Task: give the experimental result for Ru (hexagonal, 298 K).
Answer: density 12 g/cm³

Q: What density has been measured for Sm2S3 (I-43d, cubic)?
A: 5.7 g/cm³.

Task: give the experimental result for InAs (cubic, 298 K).
Answer: density 5.7 g/cm³

Task: give the experimental result for UO2 (cubic, 298 K).
Answer: density 11 g/cm³